Values from experiment

## Fe3BO5 (paigeite)
Measured results
density: 4.7 g/cm³

## CaSO4(H2O)2 (gypsum, pigment, specific gravity)
Measured results
density: 2.36 g/cm³

## CaS2O3(H2O)6 (triclinic)
Measured results
density: 1.87 g/cm³

## FeCl2 (lawrencite)
Measured results
density: 3.212 g/cm³

## Mo5SiB2
Measured results
density: 8.8 g/cm³

## MoC (theoretical, from lattice parameters, 293 K)
Measured results
density: 9.15 g/cm³

## Al2Si2O5(OH)4 (nacrite)
Measured results
density: 2.5 g/cm³

## RbHSO4
Measured results
density: 2.9 g/cm³

## La2S3 (type A)
Measured results
density: 4.93 g/cm³

## Mg (hexagonal, 300 K)
Measured results
density: 1.7474 g/cm³

## Ta (bcc, bulk)
Measured results
density: 16.6 g/cm³

## H2O (P63/mmc, ice Ih, 273 K)
Measured results
density: 0.917 g/cm³

## Be3Al2Si6O18 (P6/mcc, beryl, natural emerald (Poona, Australia), Cr-bearing)
Measured results
density: 2.693 g/cm³

## MnTaF7(H2O)6 (powder, hexagonal, MnTiF6.6H2O type)
Measured results
density: 2.75 g/cm³

## Al (fcc)
Measured results
density: 2.697 g/cm³

## Na2ZrSi4O11 (P-1, vlasovite, triclinic, below 29 C)
Measured results
density: 3.07 g/cm³

## Pb0.96Mn0.04Se (Fm-3m, NaCl type)
Measured results
density: 8.16 g/cm³

## Nd0.556Mg0.67Al10.33O17 (β''-Al2O3)
Measured results
density: 3.537 g/cm³

## GeTe (R3m, rhombohedral, 300 K)
Measured results
density: 6.18 g/cm³

## Cu3AsSe3 (mgriite)
Measured results
density: 4.93 g/cm³

## GdN (cubic, theoretical)
Measured results
density: 9.14 g/cm³

## Ce(SO4)2 (Pbca)
Measured results
density: 3.79 g/cm³

## KAlSi2O6 (leucite, 298 K)
Measured results
density: 2.483 g/cm³

## MnO(OH) (P21/c, manganite, calculated from X-ray cell)
Measured results
density: 4.38 g/cm³